Measurements on Ag0.9494Pd0.0506 (300 K) yield a resistivity of 3.74 μΩ cm.
By experiment, one obtains for Ag (electrical conductivity, interconnect wire) a resistivity of 1.59 μΩ cm.
By experiment, one obtains for Bi (ideal, residual resistivity subtracted, 273 K) a resistivity of 105 μΩ cm.
By experiment, one obtains for Ga (orthorhombic, along b, 77.55 K) a resistivity of 1.43 μΩ cm.
By experiment, one obtains for Pt0.826Rh0.174 (polycrystal, nominal 10 wt% Rh, 298 K) a resistivity of 18.4 μΩ cm.
Measurements on Mo (350 K) yield a resistivity of 6.76 μΩ cm.
Measurements on TaB2 yield a resistivity of 14 μΩ cm.
Measurements on V (293 K) yield a resistivity of 19.9 μΩ cm.
By experiment, one obtains for Zn (ideal, residual resistivity subtracted, 250 K) a resistivity of 4.93 μΩ cm.
Measurements on Cu0.358Pd0.642 (293 K) yield a resistivity of 46.45 μΩ cm.
Measurements on Al (374 K) yield a resistivity of 3.79 μΩ cm.
By experiment, one obtains for Pr (P63/mmc, α-La type, 298 K) a resistivity of 70 μΩ cm.
By experiment, one obtains for Cr (293 K) a resistivity of 12 μΩ cm.
Measurements on Cs (Im-3m, bcc) yield a resistivity of 18 μΩ cm.
Measurements on Pb (298 K) yield a resistivity of 20.99 μΩ cm.
Measurements on Al (99.98% purity) yield a resistivity of 2.66 μΩ cm.
Measurements on Pt (293 K) yield a resistivity of 10.42 μΩ cm.
By experiment, one obtains for Ag (film, lowest reported thin-film value, 295 K) a resistivity of 1.6 μΩ cm.
Measurements on Pd (350 K) yield a resistivity of 12.67 μΩ cm.
Measurements on K (273 K) yield a resistivity of 6.38 μΩ cm.
Measurements on Au (293 K) yield a resistivity of 2.1 μΩ cm.
Measurements on Pu (380 K) yield a resistivity of 145.4 μΩ cm.
By experiment, one obtains for Fe (373 K) a resistivity of 14.7 μΩ cm.
Measurements on Be (298 K) yield a resistivity of 4.13 μΩ cm.